Reported measurements

K0.4Ba0.6BiO3 was studied experimentally, and its superconducting temperature equals 29.8 K.

As measured, CeRhIn5 (approximate, ambient pressure, bulk or filamentary nature disputed) is found to have a superconducting temperature of 0.09 K.

As measured, La0.99Tb0.01 is found to have a superconducting temperature of 2.55 K.

Ir4Si10Y5 (Sc5Co4Si10 type) was studied experimentally, and its superconducting temperature equals 3.1 K.

As measured, Mo2C is found to have a superconducting temperature of 2.4 K.

As measured, V3Ga (Pm-3n, A15, before neutron irradiation) is found to have a superconducting temperature of 14 K.

As measured, Zr0.6Lu0.4P1.25Se0.75 (P4/nmm, polycrystal, PbFCl type, onset, nominal composition, impurity phases present) is found to have a superconducting temperature of 7.2 K.

As measured, Sr0.9La0.1CuO2 (infinite-layer, electron-doped) is found to have a superconducting temperature of 43 K.

As measured, Ga (I) is found to have a superconducting temperature of 1.091 K.

As measured, GdMo6S8 (Chevrel phase) is found to have a superconducting temperature of 1.4 K.

U (Im-3m, γ) was studied experimentally, and its superconducting temperature equals 1.8 K.

Na0.95Li0.05FeAs (zero resistivity) was studied experimentally, and its superconducting temperature equals 12.3 K.

As measured, YBa2Cu3O7 (film, zero resistance, on SrTiO3) is found to have a superconducting temperature of 90 K.

As measured, K3C60 is found to have a superconducting temperature of 19.6 K.

As measured, UPt3 (ambient pressure) is found to have a superconducting temperature of 0.54 K.

Rh0.2Zr0.8 was studied experimentally, and its superconducting temperature equals 9 K.

C4KHg (stage 1 graphite intercalation compound) was studied experimentally, and its superconducting temperature equals 1.53 K.

As measured, Be (film, quench-condensed, highly disordered film, approximate) is found to have a superconducting temperature of 9.3 K.

As measured, Os (hcp) is found to have a superconducting temperature of 0.65 K.

As measured, Bi2Sr2CuO6 (optimal Tc, nominal oxygen content) is found to have a superconducting temperature of 10 K.

La0.80Al0.20 (amorphous, splat-cooled glass) was studied experimentally, and its superconducting temperature equals 3.904 K.

As measured, BaFe1.8Co0.2As2 (I4/mmm, ThCr2Si2 type) is found to have a superconducting temperature of 22 K.

As measured, Th is found to have a superconducting temperature of 1.32 K.

NaC2 (pressurized to about 3 GPa, quenched to ambient pressure at low temperature) was studied experimentally, and its superconducting temperature equals 5 K.